Experimental results

formula, source, longitudinal speed of sound [km/s]
"Al (along [111], 298 K)", experimental, 6.473
"Sr(NO3)2 (cubic, along [100], 298 K)", experimental, 3.98
"La1.8Sr0.2CuO4 (ceramic, 300 K)", experimental, 5.2
Mg2Si2O6 (enstatite), experimental, 8.08
"MgO (isotropic average from single-crystal moduli, 200 K)", experimental, 9.78
U, experimental, 3.5
Pb5(GeO4)(VO4)2 (along y), experimental, 3.11
"CsPbCl3 (Pm-3m, cubic perovskite, isotropic Hill average from single-crystal elastic constants, 323 K)", experimental, 2.594
"Nd3Ga5O12 (Ia-3d, garnet, cubic, Hill average of single-crystal constants, 293 K)", experimental, 6.487
"Si (Fd-3m, diamond, along [111])", experimental, 9.36
"InSb (F-43m, zincblende, along [111])", experimental, 3.88
"B2O3 (amorphous, 290 K)", experimental, 3.47
CaAl2Si2O8 (Ca-feldspar), experimental, 7.05
"Cs2S2O6 (hexagonal, Hill average of single-crystal constants, 293 K)", experimental, 2.681
"Al2O3 (ceramic, hot pressed, 96% purity, density 3.745 g/cm3, not fully dense)", experimental, 10.03
U, experimental, 3.38
"Li (along [100], 298 K)", experimental, 5.19
CaMg(CO3)2 (dolomite), experimental, 7.3465
"Ca0.75Fe4Sb12 (Im-3, polycrystal, filled skutterudite, 99% dense, hand milled and hot pressed, 298 K)", experimental, 4.35
"Fe2.28Mg0.63Ca0.09Al2Si3O12 (Ia-3d, polycrystal, garnet, Hill average from single-crystal data)", experimental, 8.53
"NaAlSi2O6 (C2/c, jadeite, Voigt-Reuss-Hill average, 298 K)", experimental, 9.01
NaCl, experimental, 4.85
"LiNbO3 (at 500 MHz, 290 K)", experimental, 7.43
"LiCl (Fm-3m, polycrystal, NaCl structure, derived from elastic constants and density, VRH average)", experimental, 5.26
Ni (commercially pure), experimental, 5.639
"Pb5(GeO4)(VO4)2 (hexagonal, along [100], 293 K)", experimental, 3.11
"KCl (Fm-3m, rock salt, Hill average from single-crystal elastic constants, 298 K)", experimental, 3.946
Mg0.8Fe0.2SiO3 (orthopyroxene), experimental, 7.78
"Tl3VS4 (I-43m, cubic, along [110])", experimental, 2.46
"ZnSe (cubic, along [110], 298 K)", experimental, 4.55
Zr, experimental, 4.77
"SiO2 (P42/mnm, stishovite)", experimental, 11.9